Task: give the experimental result for Tb3Fe5O12 (along [111], 4.2 K).
Answer: saturation magnetostriction 2300 10⁻⁶